Laboratory data

By experiment, one obtains for Cd (given as specific gravity) a density of 8.7 g/cm³. By experiment, one obtains for Pb3Cl4(OH)2 (P21/c, fiedlerite, calculated from X-ray cell) a density of 5.6 g/cm³. Measurements on Fe0.7Mn0.3PO4 (Pnma, η) yield a density of 3.5 g/cm³. By experiment, one obtains for Mg2Si (Fm-3m, CaF2 type) a density of 2 g/cm³.